Laboratory data

Gd2(MoO4)3 (clamped (constant strain), at 1 kHz, 298 K) by measurement -> static permittivity 9.5